Experimental results

In the laboratory, GaN shows a density of 6.087 g/cm³.
In the laboratory, CdLu2Se4 (Fd-3m, spinel) shows a density of 6.76 g/cm³.
According to lab measurements, Fe2(TeO3)2SO4(H2O)3 (poughite) has a density of 3.76 g/cm³.
In the laboratory, Al2SiO5 (andalusite, from specific gravity) shows a density of 3.17 g/cm³.
In the laboratory, Ta (at STP) shows a density of 16.654 g/cm³.
According to lab measurements, WC (hexagonal, theoretical (fully dense)) has a density of 15.8 g/cm³.
According to lab measurements, Ti2O3 (R-3c, Fe2O3 type) has a density of 4.6 g/cm³.
In the laboratory, Ag (isometric, specific gravity of mineral) shows a density of 10.5 g/cm³.